Experimental results

In the laboratory, Li (Im-3m, bcc, adiabatic, 195 K) shows a bulk modulus of 12 GPa.
In the laboratory, Ag0.9808Cd0.0192 (298 K) shows a bulk modulus of 101.4 GPa.
In the laboratory, Pb shows a bulk modulus of 50 GPa.
In the laboratory, UO2 (Fm-3m, powder, fluorite, isothermal) shows a bulk modulus of 210 GPa.
According to lab measurements, NaF (Fm-3m, rocksalt, isothermal, from compiled compressibilities, 298 K) has a bulk modulus of 46.5 GPa.
In the laboratory, HgSe shows a bulk modulus of 50 GPa.
According to lab measurements, Cu has a bulk modulus of 140 GPa.
In the laboratory, MgO (Fm-3m, rock salt, isothermal, from single-crystal elastic constants, 300 K) shows a bulk modulus of 160.54 GPa.
In the laboratory, Ti0.7719Nb0.2083Sn0.0198 (Im-3m, β (bcc), composition converted from wt%) shows a bulk modulus of 110 GPa.
In the laboratory, Al2O3 (R-3c, ceramic, corundum, 0% porosity, 298 K) shows a bulk modulus of 255.07 GPa.
In the laboratory, MgCO3 (magnesite, 298 K) shows a bulk modulus of 102.8 GPa.
According to lab measurements, FeCl2 has a bulk modulus of 35.3 GPa.
According to lab measurements, BP (polycrystal, 298 K) has a bulk modulus of 175 GPa.
According to lab measurements, Se (amorphous) has a bulk modulus of 9.9 GPa.
In the laboratory, Co (hexagonal, adiabatic, from single-crystal elastic constants, Voigt average, 293 K) shows a bulk modulus of 182.4 GPa.
According to lab measurements, SiO2 (amorphous, fused silica) has a bulk modulus of 35 GPa.
In the laboratory, Ti shows a bulk modulus of 110 GPa.
In the laboratory, Ga (pseudotetragonal, 273 K) shows a bulk modulus of 56.9 GPa.
According to lab measurements, Cr2GaC (MAX 211) has a bulk modulus of 188 GPa.
In the laboratory, B (β) shows a bulk modulus of 170 GPa.
In the laboratory, Ga2O3 (C2/m, β, Voigt average of measured single-crystal stiffnesses, 298 K) shows a bulk modulus of 185 GPa.
In the laboratory, Sc (P63/mmc, α, close-packed hexagonal, 300 K) shows a bulk modulus of 56.6 GPa.
According to lab measurements, Cu (Fm-3m, fcc) has a bulk modulus of 137 GPa.
In the laboratory, Nd (isothermal, 298 K) shows a bulk modulus of 32.7 GPa.